Reported measurements

composition	band gap (experimental) [eV]
Cu4Sn7S16 (trigonal)	0.8